Laboratory data

- Pt0.899Ir0.101 (approximate value, 273 K): thermal conductivity (measured) 31 W/(m K)
- C (Fd-3m, diamond, 298 K): thermal conductivity (measured) 900 W/(m K)
- BeO (packaging material, density 2.90 g/cm3): thermal conductivity (measured) 250 W/(m K)
- SiC (ceramic, 293 K): thermal conductivity (measured) 50 W/(m K)
- YAlO3 (along a, 152 K): thermal conductivity (measured) 33 W/(m K)
- Y3Al5O12 (1273 K): thermal conductivity (measured) 3 W/(m K)
- Al (fcc, 293 K): thermal conductivity (measured) 235 W/(m K)
- Pt: thermal conductivity (measured) 69 W/(m K)
- Al2O3 (ceramic, sintered sheet, approximate heat-flow area): thermal conductivity (measured) 25 W/(m K)
- Ni (273 to 473 K): thermal conductivity (measured) 80 W/(m K)
- CaO (ceramic, approximate, 1273 K): thermal conductivity (measured) 7.5 W/(m K)
- AlN (P63mc, ceramic, wurtzite, spark plasma sintered, no graphene oxide added): thermal conductivity (measured) 92 W/(m K)
- SiO2 (crystalline, in the basal plane): thermal conductivity (measured) 6.2 W/(m K)
- Au (373 K): thermal conductivity (measured) 312 W/(m K)
- CaCO3: thermal conductivity (measured) 2.5 W/(m K)
- TiO2 (ceramic, dense, fine-grained, typical value, 373 K): thermal conductivity (measured) 9.2 W/(m K)